Reported measurements

formula	bond length (measured) [Å]
NH4Br (rock-salt, distance between ammonium and halide ion centres, for NH4-Br)	3.45